Reported measurements

compound & method & ordered moment [μB] \\
\hline
GdCo12B6 (h site, for Co, 4 K) & experiment & 0.5 \\
NdFeO3 (powder, for Fe, along a, 293 K) & experiment & 3.32 \\
ErFe2Ni (powder, Er 6c site, 83 deg from c, for Er, 300 K) & experiment & 2.06 \\
Mn3ZnN (Pm-3m, cubic, Mn I site, for Mn, 4.2 K) & experiment & 0.617 \\